| composition | melting point [°C], experimental |
|---|---|
| Zr2Al3 (incongruent) | 1600 |